- Na2Fe2Al(PO4)3 (at 589 nm, wyllieite, greatest principal value): refractive index (measured) 1.696
- S (at 589 nm, orthorhombic, least principal value): refractive index (measured) 1.95
- Ag3AsS3 (at 671 nm, proustite, relative to air, along c): refractive index (measured) 2.7113
- FeCr2O4 (Fd-3m, at 671 nm, chromite, natural mineral): refractive index (measured) 2.1
- ZnS (F-43m, at 589.3 nm, zincblende): refractive index (measured) 2.366
- Pb5(AsO4)3Cl (at 589 nm, mimetesite, along c): refractive index (measured) 2.128
- Pb2SO5 (at 589 nm, lanarkite, least principal value): refractive index (measured) 1.93
- NiAs (P63/mmc, nickeline, green light, along c): refractive index (measured) 1.36
- Au (at 200 nm, 298 K): refractive index (measured) 1.243
- LiF (at 81.04 nm): refractive index (measured) 1.04
- MgO (periclase, visible): refractive index (measured) 1.73
- TiO2 (I41/amd, at 266 nm, anatase, bulk, in the basal plane, 298 K): refractive index (measured) 3.2